Experimental results

- HoVO3 (distorted perovskite, annealed sample): Curie-Weiss temperature (measured) 0 K
- Zn0.999845Mn0.000155 (polycrystal, 155 ppm Mn, cold-rolled, fit 2.7-50 K): Curie-Weiss temperature (measured) -1 K
- CsNiFeF6 (effective value from linear 1/chi only between 5.35 and 6 K, just above spin-glass freezing; not the high-temperature Curie-Weiss fit): Curie-Weiss temperature (measured) 5.23 K
- CuClLa(Nb0.8Ta0.2)2O7 (P4/mmm): Curie-Weiss temperature (measured) -5.6 K
- NaCeMnWO6 (P21): Curie-Weiss temperature (measured) -40 K
- Ho: Curie-Weiss temperature (measured) 87 K
- CeIr2Si2 (I-CeIr2Si2): Curie-Weiss temperature (measured) -116 K
- CoS2: Curie-Weiss temperature (measured) 220 K
- Pr0.63Pb0.37MnO3 (distorted perovskite): Curie-Weiss temperature (measured) 248 K
- ErSb: Curie-Weiss temperature (measured) -3 K
- CeTiO3 (ceramic): Curie-Weiss temperature (measured) -72 K
- MnF3 (C2/c, monoclinic, distorted VF3 type): Curie-Weiss temperature (measured) 2 K
- EuSe (undoped, insulating): Curie-Weiss temperature (measured) 9 K
- Mn0.3NbS2 (fit below 100 K): Curie-Weiss temperature (measured) 40 K
- V3O5 (monoclinic, high-temperature, above the 430 K transition): Curie-Weiss temperature (measured) -256 K
- ErCo2B2: Curie-Weiss temperature (measured) 22 K
- Gd2Sn2O7 (Fd-3m, pyrochlore, approximate): Curie-Weiss temperature (measured) -10 K
- Dy2Ir2O7 (20 to 60 K): Curie-Weiss temperature (measured) -3.4 K
- Dy3Ga5O12 (Ia-3d, garnet, liquid-helium temperature fit with constant term 0.14 emu/mol): Curie-Weiss temperature (measured) -0.05 K
- CoZnTiO4 (Fd-3m, ceramic, spinel, Curie-Weiss fit 77 to 300 K): Curie-Weiss temperature (measured) -5 K
- Nd3Ga3Ge2BeO14 (P321, langasite, Curie-Weiss fit, high-temperature region): Curie-Weiss temperature (measured) -38 K
- UGeSe (I4/mmm, powder, UGeTe type, susceptibility deviates from Curie-Weiss law): Curie-Weiss temperature (measured) -20 K
- V2O4 (rutile): Curie-Weiss temperature (measured) -720 K
- CePt2: Curie-Weiss temperature (measured) -4 K
- Ni0.68Cu0.32 (32% Cu): Curie-Weiss temperature (measured) 336 K
- CsMnF4: Curie-Weiss temperature (measured) 21 K
- Fe2SiO4 (fayalite): Curie-Weiss temperature (measured) -37 K
- HoB12 (polycrystal, Curie-Weiss fit, 90 to 1200 K): Curie-Weiss temperature (measured) -31.5 K
- YbFe5Al7 (I4/mmm, ThMn12 type): Curie-Weiss temperature (measured) 224 K
- Nd0.7Ca0.3CoO3 (perovskite): Curie-Weiss temperature (measured) -340 K
- MnIn0.6Cr1.4S4 (Fd-3m, spinel): Curie-Weiss temperature (measured) -21 K
- TbCuSi (P6/mmm, AlB2 type): Curie-Weiss temperature (measured) 52 K